CuGe2P3
Band-gap energy: 0.9 eV

RbGeBr3
Band-gap energy: 2.74 eV

Ge8Sb2Te11
Band-gap energy: 0.58 eV

Na8Sn2(Ge2S6)2
Band-gap energy: 2.06 eV